Experimental results

FeWO4 (monoclinic) by measurement -> monoclinic angle β 90 °
F2 (α (monoclinic)) by measurement -> monoclinic angle β 102.17 °
TlSb5S8 by measurement -> monoclinic angle β 91.96 °
(S8)3S4(NH)4 by measurement -> monoclinic angle β 112.49 °
CaSnSiO5 (malayaite) by measurement -> monoclinic angle β 113.3 °
CsZnPO4 (form III, 298 K) by measurement -> monoclinic angle β 90.1 °
CsH2PO4 (monoclinic, paraelectric, standard primitive P2_1/m setting, 298 K) by measurement -> monoclinic angle β 107.73 °
Ba8Si2US14 (monoclinic, 100 K) by measurement -> monoclinic angle β 111.2 °
ScGaSi2O7 by measurement -> monoclinic angle β 104.3 °
NH4AlSi3O8(H2O)0.5 (buddingtonite) by measurement -> monoclinic angle β 112.7 °
BaAl2Si2O8 (paracelsian) by measurement -> monoclinic angle β 90 °
Cs2Hg3I8 by measurement -> monoclinic angle β 108 °
Pd(CN)2(NH3)2 (cis, monoclinic) by measurement -> monoclinic angle β 111.82 °
FeO(OH) (akaganeite (β), I2/m setting; mineral may contain Cl) by measurement -> monoclinic angle β 90.03 °
ZnAs2 (monoclinic) by measurement -> monoclinic angle β 102.47 °
LaB5O8(OH)NO3(H2O)3 by measurement -> monoclinic angle β 90.41 °